- Ce6O4(OH)4(SO4)6 (I4/m): unit cell (lab-measured) a = 10.661 Å, c = 10.288 Å
- Dy0.36Er0.24Gd0.4Co2 (F-43m, polycrystal, cubic C15 superstructure, superstructure cell, F-43m, 298 K): unit cell (lab-measured) a = 14.51 Å
- SrRuO3 (GdFeO3-type perovskite, pseudocubic cell, bulk): unit cell (lab-measured) a = 3.93 Å
- RbF (Fm-3m, rock-salt, 298 K): unit cell (lab-measured) a = 5.64 Å
- Bi2S3 (bismuthinite): unit cell (lab-measured) a = 11.269 Å, b = 3.972 Å, c = 11.129 Å
- UV3O10: unit cell (lab-measured) a = 12 Å, b = 6.926 Å
- Li3PO4 (lithiophosphate, synthetic): unit cell (lab-measured) b = 5.234 Å
- TmMnO3 (P63cm, powder, hexagonal): unit cell (lab-measured) a = 6.084 Å, c = 11.363 Å